Values from experiment

Task: give the experimental result for Zr2Al3 (Zr2Al3 type).
Answer: unit cell a = 9.6 Å, b = 13.91 Å, c = 5.57 Å

Q: What unit cell has been measured for Cu2In (P63/mmc, Ni2In type)?
A: a = 4.28 Å, c = 5.25 Å.

Q: What unit cell has been measured for IrSn2 (Fm-3m, fluorite, 298 K)?
A: a = 6.34 Å.

Q: What unit cell has been measured for Mn27Si47 (P-4n2, 298 K)?
A: c = 117.9 Å.

Task: give the experimental result for TiB2 (hexagonal).
Answer: unit cell c = 3.23 Å

Task: give the experimental result for Ge (Fd-3m, diamond, 99.9% purity, 293 K).
Answer: unit cell a = 5.65 Å

Q: What unit cell has been measured for Ba0.97Ce0.8Ho0.2O3 (ceramic, orthorhombic perovskite, oxygen content 3-α)?
A: a = 8.76 Å, b = 6.19 Å, c = 6.19 Å.

Q: What unit cell has been measured for ErCoSn (TiNiSi type)?
A: a = 7.09 Å, b = 4.49 Å, c = 7.43 Å.

Task: give the experimental result for NaFe3(SO4)2(OH)6 (natrojarosite, synthetic).
Answer: unit cell a = 7.33 Å

Q: What unit cell has been measured for Mn3Ni20P6 (Fm-3m, C6Cr23 type)?
A: a = 11.09 Å.

Q: What unit cell has been measured for Cd9(SO4)2(OH)14?
A: a = 6.9 Å, c = 15 Å.

Task: give the experimental result for AgMo6S8 (triclinic low-temperature form, 140 K).
Answer: unit cell a = 6.46 Å, b = 6.45 Å, c = 6.46 Å